[measured] Cs3Bi (β, cubic): band gap = 0.55 eV
[measured] LaBr3 (Ce-doped, approximate determination, VUV luminescence excitation, 10 K): band gap = 5.9 eV
[measured] CdS (P63mc, wurtzite, conduction minimum at Gamma): band gap = 2.42 eV
[measured] Kr (solid, between occupied and unoccupied single-particle bands): band gap = 11.6 eV
[measured] BaTiO3: band gap = 3.1 eV
[measured] LiNbO3 (indirect, optical absorption, 6 K): band gap = 4.19 eV
[measured] Al0.37Ga0.63As (near direct-indirect crossover): band gap = 1.9 eV
[measured] CuGaS2 (chalcopyrite): band gap = 2.44 eV
[measured] ZnTm2S4 (Pnma, olivine type): band gap = 3.6 eV
[measured] As2Te3 (amorphous): band gap = 0.84 eV
[measured] Cu2O (yellow exciton series gap, 298 K): band gap = 2.1 eV
[measured] SiC (R3m, 15R, 300 K): band gap = 2.9 eV
[measured] NiP2 (polycrystal, monoclinic, thermal gap extrapolated to 0 K, resistivity vs temperature): band gap = 0.5 eV
[measured] ZnS (direct): band gap = 3.8 eV
[measured] Ga0.92In0.08As (film, 300 K): band gap = 1.29 eV
[measured] Si (Fd-3m, diamond, indirect, thermal gap, 77 K): band gap = 1.15 eV